Measured properties

formula & method & linear thermal expansion coefficient [10⁻⁶/K] \\
\hline
Ba5(PO4)3F (apatite, along a, 300 to 1123 K) & experiment & 13.5 \\